{"formula": "BaSiO3", "source": "experimental", "heat of fusion [kJ/mol]": 57.74}
{"formula": "KOH (cubic)", "source": "experimental", "heat of fusion [kJ/mol]": 8.6}
{"formula": "LiH", "source": "experimental", "heat of fusion [kJ/mol]": 22.2}
{"formula": "Rb (Im-3m, bcc)", "source": "experimental", "heat of fusion [kJ/mol]": 2.31}
{"formula": "MnBr2", "source": "experimental", "heat of fusion [kJ/mol]": 33}
{"formula": "Ge", "source": "experimental", "heat of fusion [kJ/mol]": 36.97}
{"formula": "Na (β)", "source": "experimental", "heat of fusion [kJ/mol]": 2.6}
{"formula": "LiCl", "source": "experimental", "heat of fusion [kJ/mol]": 19.8}
{"formula": "H2S", "source": "experimental", "heat of fusion [kJ/mol]": 2.38}
{"formula": "Pb", "source": "experimental", "heat of fusion [kJ/mol]": 4.774}
{"formula": "Ba (bcc)", "source": "experimental", "heat of fusion [kJ/mol]": 7.7}
{"formula": "NaNO3", "source": "experimental", "heat of fusion [kJ/mol]": 16}
{"formula": "PuBr3", "source": "experimental", "heat of fusion [kJ/mol]": 55.2}
{"formula": "Sb (rhombohedral)", "source": "experimental", "heat of fusion [kJ/mol]": 20}
{"formula": "LiI", "source": "experimental", "heat of fusion [kJ/mol]": 14.644}
{"formula": "Tl", "source": "experimental", "heat of fusion [kJ/mol]": 4.268}
{"formula": "Na2CrO4", "source": "experimental", "heat of fusion [kJ/mol]": 24.3}
{"formula": "BrF3 (solid)", "source": "experimental", "heat of fusion [kJ/mol]": 12.05}
{"formula": "Fe5Ge3", "source": "experimental", "heat of fusion [kJ/mol]": 147}
{"formula": "As2O3", "source": "experimental", "heat of fusion [kJ/mol]": 18.4}
{"formula": "Ne (solid)", "source": "experimental", "heat of fusion [kJ/mol]": 0.33}
{"formula": "AuCd", "source": "experimental", "heat of fusion [kJ/mol]": 17.87}
{"formula": "CaSi (Cmcm, orthorhombic)", "source": "experimental", "heat of fusion [kJ/mol]": 69}
{"formula": "OsO4", "source": "experimental", "heat of fusion [kJ/mol]": 14}